Values from experiment

compound	birefringence (lab-measured)
YPO4 (at 589 nm, xenotime)	0.095
MnCO3 (at 589 nm, rhodochrosite, uniaxial negative)	0.22
LiAlPO4F (amblygonite)	0.02
ZrSiO4 (I41/amd, at 589 nm, zircon, white gem zircon)	0.059
Zn2AsO4(OH)(H2O) (at 589 nm, legrandite)	0.06
Na2Ca(SO4)2 (at 589 nm, glauberite)	0.021
SnO2 (P42/mnm, at 589 nm, cassiterite)	0.098
Al2Si2O5(OH)4 (at 589 nm, meta-halloysite)	0.002
PbMoO4 (at 589 nm, wulfenite, uniaxial negative)	0.12
LiB3O5 (Pna21, at 532 nm)	0.043
Al2SiO5 (Pnma, sillimanite)	0.019
ZrSiO4 (at 589 nm, zircon, uniaxial positive)	0.06
K2Ca2Mg(SO4)4(H2O)2 (at 589 nm, polyhalite)	0.021
Al2O3 (at 200 nm, sapphire)	0.011
BaCO3 (Pnma, at 589 nm, witherite, gamma minus alpha)	0.15
SiO2 (at 589 nm, quartz, citrine)	0.009
MgF2 (P42/mnm, at 589 nm, rutile type)	0.012
SrSO4 (Pnma, at 589 nm, celestine)	0.007
NiO (at 590 nm, thin layer, single antiferromagnetic domain below Néel temperature, optic axis [111], approximate)	0.003
NaSi3AlO8(H2O)1 (at 589 nm)	0.006
Pb3O4 (at 589 nm, tetragonal)	0.01
LiTaO3 (at 632.8 nm)	0.002
CaTiO3 (at 589 nm, perovskite)	0.017
Fe7Si8O22(OH)2 (at 589 nm, grunerite)	0.043
CaAl2Si3O10(H2O)3 (at 589 nm, scolecite, gamma minus alpha)	0.007
ZnS (P63mc, wurtzite)	0.02
Co3(AsO4)2(H2O)8 (at 589 nm, erythrite)	0.072
Al2O3 (R-3c, at 600 nm, sapphire)	0.0081
KAlSi3O8 (at 589 nm, sanidine)	0.006
ZnCO3 (at 589 nm, smithsonite, uniaxial negative)	0.23
CdSe (P63mc, wurtzite, group birefringence of THz pulse, about 0.2-1.7 THz, ne > no)	0.11
BaB2O4 (R3c, β)	0.11